Measurements on Re (hcp, 293 K) yield a density of 21 g/cm³.
Measurements on MgAl2O4 (spinel, red gem spinel, rounded value) yield a density of 3.6 g/cm³.
By experiment, one obtains for KAl3Si3O10(OH)2 (muscovite, 298 K) a density of 2.9 g/cm³.
Measurements on Ba(ClO3)2(H2O) yield a density of 3.2 g/cm³.
By experiment, one obtains for ZnO (P63mc, film, wurtzite) a density of 5.61 g/cm³.
By experiment, one obtains for NdS (Fm-3m, NaCl type) a density of 6.36 g/cm³.
Measurements on Na3MgCl(CO3)2 (Fd-3, northupite, calculated from measured lattice constant) yield a density of 2.4 g/cm³.
By experiment, one obtains for ZnFe4(SO4)6(OH)2(H2O)18 (zincocopiapite) a density of 2.18 g/cm³.
By experiment, one obtains for Ce (298 K) a density of 6.77 g/cm³.
Measurements on ReSi (P213, FeSi type) yield a density of 13.07 g/cm³.
By experiment, one obtains for SiO2 (P3121, α-quartz) a density of 2.648 g/cm³.
By experiment, one obtains for ReF6 a density of 4.06 g/cm³.
By experiment, one obtains for IrS2 (298 K) a density of 8.43 g/cm³.
By experiment, one obtains for Ga2Te3 (solid at the melting point, 1063 K) a density of 5.35 g/cm³.
Measurements on Al2O3 (whiskers, typical manufacturer value) yield a density of 4 g/cm³.
By experiment, one obtains for Ge33As12Se55 (amorphous) a density of 4.4 g/cm³.